Measured properties

composition & method & electron mobility [cm²/(V s)] \\
\hline
GaAs0.73P0.27 (film, single-crystal epitaxial layer, 298 K) & experiment & 4900 \\
InP (F-43m, zincblende, n-type, Hall, 300 K) & experiment & 5370 \\
FeSi2 (n-type, derived assuming small polarons, 300 K) & experiment & 0.26 \\
ZnO (film, 2.1e+20 carriers per cm³, Al-doped, co-sputtered, before annealing) & experiment & 6.09 \\
GaAs (film, 1e+14 carriers per cm³, n-type epitaxial film, MOVPE on GaAs, Hall, 300 K) & experiment & 6500 \\
WO3 (n-type) & experiment & 12 \\
Cd0.85Zn0.15S & experiment & 235 \\
GaP (F-43m, 77 K) & experiment & 500 \\